| compound | activation energy of diffusion [kcal/mol], experimental |
|---|---|
| Ni0.8152Mn0.1681Cu0.0167 (for Mn) | 62.7 |
| V (polycrystal, for S, 1593 to 1793 K) | 34 |
| C (P63/mmc, graphite, pyrolytic graphite, near theoretical density, for U, along c) | 129.5 |
| BeO (polycrystal, for Be, 1423 to 2073 K) | 62.5 |
| Al (for Co, 695 to 927 K) | 41.74 |
| Ti (Im-3m, β (bcc), low-temperature range of non-Arrhenius data, for Ti, 1173 to 1523 K) | 31.2 |
| Cu0.79Sb0.21 (polycrystal, β, for Cu, 793 to 903 K) | 10.46 |
| Cr0.1522Fe0.8478 (polycrystal, α, ferromagnetic, for Fe, 868 to 950 K) | 54.1 |
| Cu (fcc, slight Arrhenius curvature, for Cu) | 49.6 |
| W (chemical diffusion, for Li, 1363 to 1503 K) | 41.5 |
| Al (chemical diffusion, dilute, for H, 743 to 863 K) | 10.9 |
| Ni (chemical diffusion, below 1 at% Mg, for Mg, 1323 to 1573 K) | 56 |
| Fe0.9944Al0.0056 (for Fe, 1273 to 1523 K) | 75 |
| Fe (α, ferromagnetic, for Ni, 873 to 953 K) | 58.7 |
| Cr0.0573Fe0.9427 (polycrystal, fcc, for Ni) | 65.22 |
| UO2.004 (for O, 723 to 873 K) | 29.7 |
| Cu0.795Sn0.205 (for Cu, 713 to 848 K) | 30.9 |
| Nb0.18U0.82 (γ, chemical interdiffusion, for Nb, 1165 to 1398 K) | 33.4 |
| SiO2 (amorphous, for He, 297 to 573 K) | 5.58 |
| Pb (chemical diffusion, 0-2 at% Sn, for Sn, 518 to 573 K) | 23.8 |
| Au (polycrystal, for Au, 973 to 1323 K) | 41.7 |
| Fe (Fm-3m, γ (fcc), <0.6 wt% Ti, for Ti, 1348 to 1498 K) | 60 |
| Ni0.9756Ti0.0244 (polycrystal, for Ni, 1202 to 1501 K) | 68.6 |
| V (for V, 1633 to 2103 K) | 94.14 |